compound	unit cell (measured)
Fe5Mn5C4 (Mn5C2 type)	a = 11.631 Å, b = 4.568 Å, c = 5.075 Å